Experimental results

compound, source, density [g/cm³]
(NH4)2Fe(SO4)2(H2O)6 (298 K), experimental, 1.865
Fe(BF4)2(H2O)6 (printed as specific gravity), experimental, 2.038